## BeMg3Al8O16 (at 589 nm, taaffeite, along c)
Measured results
refractive index: 1.717

## CaY2(CO3)4(H2O)4 (at 589 nm, middle principal value)
Measured results
refractive index: 1.612

## CeO2 (film, at 550 nm, coating material, approximate wavelength (visible))
Measured results
refractive index: 2.35

## CoSO4(H2O) (at 589 nm, middle principal value)
Measured results
refractive index: 1.639

## AlN (at 10600 nm)
Measured results
refractive index: 0.81

## Ca2Mg5Si8O22(OH)2 (at 589 nm, tremolite, natural gem material, Lelatema, Tanzania, middle principal value)
Measured results
refractive index: 1.616

## Al2O3 (R-3c, at 589 nm, corundum, Cr-doped (synthetic ruby), flux-grown, with flux inclusions, greatest principal value)
Measured results
refractive index: 1.768

## CePO4 (at 589 nm, monazite, mineral)
Measured results
refractive index: 1.79

## SrS2O6(H2O)4 (at 589 nm, trigonal, in the basal plane)
Measured results
refractive index: 1.53

## KNbO3 (at 1064 nm, orthorhombic, greatest principal value, 293 K)
Measured results
refractive index: 2.2576

## KAlSi3O8 (at 589 nm, adularia, least principal value)
Measured results
refractive index: 1.519

## KNO3 (at 589 nm, niter, orthorhombic, least principal value)
Measured results
refractive index: 1.332

## WO3 (film, centre of visible spectrum)
Measured results
refractive index: 1.8

## SiO2 (at 434.047 nm, quartz, absolute index (relative to vacuum), along c, 296 K)
Measured results
refractive index: 1.5634

## Na2Fe(SO4)2(H2O)4 (at 589 nm, least principal value)
Measured results
refractive index: 1.506

## InAs (at 206.6 nm)
Measured results
refractive index: 1.434